ZrNiSn (polycrystal, half-Heusler, hot-pressed) | measured | Young's modulus 187.7 GPa
Mg | measured | Young's modulus 43.092 GPa
C (monolayer, graphene, single layer, approximate, in the basal plane) | measured | Young's modulus 1000 GPa
Al (polycrystal, random orientation) | measured | Young's modulus 69.09 GPa